According to lab measurements, Ru (in the basal plane, 600 K) has a thermal conductivity of 95 W/(m K).
According to lab measurements, LiYF4 (Nd-doped, 298 K) has a thermal conductivity of 6 W/(m K).
According to lab measurements, Ir (273 to 373 K) has a thermal conductivity of 147 W/(m K).
In the laboratory, W (273 K) shows a thermal conductivity of 159 W/(m K).
According to lab measurements, Bi (rhombohedral, along c, 373 K) has a thermal conductivity of 4.8 W/(m K).
In the laboratory, Si3N4 (ceramic) shows a thermal conductivity of 50 W/(m K).
In the laboratory, Cu (commercial purity, 293 K) shows a thermal conductivity of 400 W/(m K).
According to lab measurements, KBr (Fm-3m, NaCl structure, 298 K) has a thermal conductivity of 3.8 W/(m K).
According to lab measurements, Mo (standard conditions) has a thermal conductivity of 147 W/(m K).
In the laboratory, Ca0.9Dy0.1MnO3 (polycrystal, 1000 K) shows a thermal conductivity of 1.6 W/(m K).
According to lab measurements, Sn0.98Cu0.02Se (polycrystal, p-type, 773 K) has a thermal conductivity of 0.27 W/(m K).
According to lab measurements, Ba8Al15Si31 (lattice part, 298 K) has a thermal conductivity of 1.2 W/(m K).